Laboratory data

Measurements on Co0.1Mg0.9Al2O4 (Fd-3m, spinel, quenched from 1473 K, for Co) yield an effective paramagnetic moment of 4.67 μB. Measurements on GeCo2O4 (approximate value, for Co) yield an effective paramagnetic moment of 4.9 μB. By experiment, one obtains for YbInCu4 (above valence transition, for Yb) an effective paramagnetic moment of 4.37 μB. By experiment, one obtains for MnSn2 (I4/mcm, C16 (CuAl2 type), for Mn) an effective paramagnetic moment of 3.48 μB. By experiment, one obtains for (NH4)2Co(SO4)2(H2O)6 (high spin, for Co, 80 K) an effective paramagnetic moment of 4.6 μB. Measurements on Cr0.002Au0.998 (spin-glass alloy, clusters may enhance moment, for Cr) yield an effective paramagnetic moment of 4 μB. Measurements on TlFe4Sb12 (Im-3, filled skutterudite, for Fe) yield an effective paramagnetic moment of 1.69 μB. By experiment, one obtains for Mn0.54Rh0.46 (for Mn) an effective paramagnetic moment of 3.37 μB.